Laboratory data

PbF2 (Fm-3m, β, for F) by measurement -> vacancy migration energy 0.33 eV
Pt (fcc) by measurement -> vacancy migration energy 1.38 eV
Al (approximate, stage I annealing near room temperature) by measurement -> vacancy migration energy 0.58 eV
MgO (from Fe3+ band reduction in H2+Ar, for O, 1073 to 1473 K) by measurement -> vacancy migration energy 3.08 eV
Au (monovacancy, fast quenched from 700 C) by measurement -> vacancy migration energy 0.87 eV
Nb (bcc) by measurement -> vacancy migration energy 0.56 eV
Zn (P63/mmc, hcp) by measurement -> vacancy migration energy 0.44 eV
Ge (diamond) by measurement -> vacancy migration energy 0.2 eV
SrF2 (free vacancy, enthalpy, for F) by measurement -> vacancy migration energy 0.7 eV
Ag0.7Zn0.3 by measurement -> vacancy migration energy 0.6 eV
Se (trigonal, along c) by measurement -> vacancy migration energy 0.5 eV
Cu (Fm-3m, fcc, diffusion activation energy minus positron vacancy formation energy) by measurement -> vacancy migration energy 0.78 eV
MgO (periclase, from O diffusion, taken as migration enthalpy, for O) by measurement -> vacancy migration energy 2.71 eV
Au (polycrystal, quenched from 800 C or lower) by measurement -> vacancy migration energy 0.65 eV
CsBr (for Cs, 593 to 823 K) by measurement -> vacancy migration energy 0.58 eV